Values from experiment

When AgI (approximate) is measured, the band gap is 2.9 eV.